Experimental results

formula, source, density [g/cm³]
"NaPd3Si2 (Imm2, orthorhombic, directly measured, not X-ray density)", lab-measured, 6.68
Th2S5, lab-measured, 6.92
"Ba3Cu2O4Cl2 (Pmma, X-ray density, 293 K)", lab-measured, 5.38
"BaFCl (tetragonal, 291 K)", lab-measured, 4.51
"GdB6 (cubic, 298 K)", lab-measured, 5.31
"MoF6 (orthorhombic, 173.83 K)", lab-measured, 3.393
"Al39.6O59.7Cr0.7 (amorphous, film, as-deposited by electron-beam evaporation)", lab-measured, 2.8
"KAlSi3O8 (orthoclase, monoclinic, 298 K)", lab-measured, 2.551
"Co(CN)2 (anhydrous, 298 K)", lab-measured, 1.872
AgCN (298 K), lab-measured, 3.94
"Ca9.18B6C0.36N11.64 (cubic, X-ray density)", lab-measured, 2.511
GaP (F-43m), lab-measured, 4.133
"Tc (P63/mmc, hcp, 293 K)", lab-measured, 11.52
"MnSO4(H2O)7 (mallardite, specific gravity of mineral)", lab-measured, 1.85
"As (α (grey), 287 K)", lab-measured, 5.727
Ni (99.95% purity), lab-measured, 8.9